Measured properties

composition, source, defect level below the conduction band [eV]
"GaAs (F-43m, zincblende, double donor, (0/+) transition, for As antisite-related EL2)", experimental, 0.76
Si (for V-Au pair), experimental, 0.2